compound	unit cell (lab-measured)
Al2Se3 (defect wurtzite)	a = 3.89 Å, c = 6.3 Å
TlCu2S2 (I4/mmm)	a = 3.777 Å, c = 13.379 Å
Sr5Nb4O15 (powder)	a = 5.658 Å, c = 11.454 Å
Al3Mg2 (β)	a = 28.2 Å
Cu2Ce4S7 (hexagonal)	a = 10.232 Å, c = 5.677 Å
(NH4)3TaOF6 (powder, cubic)	a = 9.31 Å
Ag3SbS3 (R3c, pyrargyrite)	a = 11.03 Å, c = 8.72 Å
O (α, below -249.283 C)	a = 5.403 Å, b = 3.429 Å, c = 5.086 Å
GdGa2 (P6/mmm, AlB2 type)	a = 4.221 Å, c = 4.141 Å
AmO2F2	a = 4.136 Å, c = 15.85 Å
MnTe (P63/mmc, NiAs type (B8))	a = 4.13 Å, c = 6.71 Å
Na0.44MnO2 (orthorhombic tunnel structure)	a = 9.102 Å, b = 26.34 Å, c = 2.83 Å